Experimental results

| formula | unit cell, experimental |
|---|---|
| Hg1.24TiS2 (monoclinic, incommensurate (3+1)-dimensional layered, Hg sublattice) | b = 2.757 Å |